Experimental results

Experiment gives CoF3 (hexagonal crystals) a density of 3.88 g/cm³. Experiments find that Al4C3 (rhombohedral) has a density of 2.95 g/cm³. Experiment gives Co (hexagonal) a density of 8.7 g/cm³. Experiments find that KN3 (tetragonal) has a density of 2.04 g/cm³. Experiment gives Nd2Pb4Se7 (cubic, experimental) a density of 7.92 g/cm³. Experiments find that SrCe(CO3)2(OH)(H2O) (Pnma, ancylite, measured specific gravity) has a density of 3.95 g/cm³. Experiment gives V (initial density of shock samples) a density of 6.1 g/cm³. Experiments find that CsIO3 (perovskite type) has a density of 5.049 g/cm³. Experiments find that SiC (polycrystal, CVD, 99.9995% purity) has a density of 3.21 g/cm³. Experiments find that B (R-3m, β, rhombohedral, prepared above 1300 °C) has a density of 2.35 g/cm³. Experiments find that CaSb10O10S6 (C2/c, sarabauite, calculated from X-ray cell) has a density of 4.99 g/cm³. Experiment gives NaBH4 (cubic, 293 K) a density of 1.074 g/cm³.